{"formula": "AuGa (MnP type (B31), Pbnm setting)", "source": "experimental", "unit cell": "a = 6.4 Å, b = 6.27 Å, c = 3.42 Å"}
{"formula": "RuAl2 (alternative axis setting)", "source": "experimental", "unit cell": "a = 7.99 Å, b = 4.71 Å, c = 8.76 Å"}
{"formula": "CuI (diamond-like)", "source": "experimental", "unit cell": "a = 6.04 Å"}
{"formula": "Mn27Si47", "source": "experimental", "unit cell": "c = 117.9 Å"}
{"formula": "ZnS (F-43m, sphalerite, containing 0.16 wt% Fe)", "source": "experimental", "unit cell": "a = 5.42 Å"}
{"formula": "SrSO4 (celestite)", "source": "experimental", "unit cell": "a = 8.36 Å, b = 5.36 Å, c = 6.84 Å"}
{"formula": "YOBr (P4/nmm, PbFCl type)", "source": "experimental", "unit cell": "a = 3.84 Å, c = 8.24 Å"}
{"formula": "Nb6Co16Si7 (Fm-3m, Th6Mn23 type (G phase))", "source": "experimental", "unit cell": "a = 11.25 Å"}
{"formula": "NaRbUF6 (P-3, hexagonal, P-3)", "source": "experimental", "unit cell": "a = 6.29 Å, c = 8.13 Å"}
{"formula": "CaWO4 (tetragonal)", "source": "experimental", "unit cell": "a = 5.25 Å, c = 11.4 Å"}
{"formula": "NaSr0.99Ce0.01BO3 (powder)", "source": "experimental", "unit cell": "a = 5.33 Å, b = 9.28 Å, c = 6.07 Å"}
{"formula": "MnZn13 (ζ)", "source": "experimental", "unit cell": "a = 13.48 Å, b = 7.66 Å, c = 5.13 Å"}
{"formula": "Cu (293 K)", "source": "experimental", "unit cell": "a = 3.62 Å"}
{"formula": "RbBr (Fm-3m, rock-salt)", "source": "experimental", "unit cell": "a = 6.86 Å"}
{"formula": "AgI (Im-3m, α (bcc), high-temperature phase, above 147 C)", "source": "experimental", "unit cell": "a = 5 Å"}
{"formula": "Li3PO4 (lithiophosphate)", "source": "experimental", "unit cell": "a = 6.12 Å, b = 5.23 Å, c = 4.84 Å"}
{"formula": "Ni10Pd7S15 (Pm-3m)", "source": "experimental", "unit cell": "a = 9.87 Å"}
{"formula": "CeNi2B2C (I4/mmm, 298 K)", "source": "experimental", "unit cell": "c = 10.25 Å"}
{"formula": "Al2Cu (θ' (tetragonal), precipitate in Al alloy matrix)", "source": "experimental", "unit cell": "a = 4.06 Å, c = 5.8 Å"}
{"formula": "La (Fm-3m, β, fcc)", "source": "experimental", "unit cell": "a = 5.3 Å"}
{"formula": "La (hexagonal)", "source": "experimental", "unit cell": "a = 3.77 Å, c = 12.17 Å"}
{"formula": "V3Ge (Pm-3n, A15)", "source": "experimental", "unit cell": "a = 4.78 Å"}
{"formula": "Cr0.9Mo0.1 (film, 30 nm film on glass)", "source": "experimental", "unit cell": "a = 2.91 Å"}
{"formula": "Ga3Cl7", "source": "experimental", "unit cell": "a = 11.82 Å, b = 8.9 Å, c = 10.57 Å"}
{"formula": "PuGa3 (P63/mmc, Ni3Sn type)", "source": "experimental", "unit cell": "a = 6.3 Å, c = 4.54 Å"}
{"formula": "CeIn3 (Pm-3m, Cu3Au type)", "source": "experimental", "unit cell": "a = 4.69 Å"}
{"formula": "Ti1.1Zr0.1Mn1.5V0.3 (P63/mmc, C14 Laves)", "source": "experimental", "unit cell": "a = 4.92 Å, c = 8.06 Å"}
{"formula": "Ca3Si6O15(H2O)6 (okenite, triclinic, alternative cell from structure solution)", "source": "experimental", "unit cell": "a = 18.5 Å, b = 7.29 Å, c = 22.45 Å"}
{"formula": "Ti", "source": "experimental", "unit cell": "a = 2.95 Å, c = 4.68 Å"}
{"formula": "V3Si (tetragonal, undeformed, 24.6 at% Si, pseudo-cubic cell axes, 16 K)", "source": "experimental", "unit cell": "a = 4.72 Å, c = 4.72 Å"}
{"formula": "Ni3S2 (high-temperature cubic)", "source": "experimental", "unit cell": "a = 5.22 Å"}
{"formula": "Ba(Lu0.5Ta0.5)O3 (perovskite, (NH4)3FeF6 structure)", "source": "experimental", "unit cell": "a = 8.37 Å"}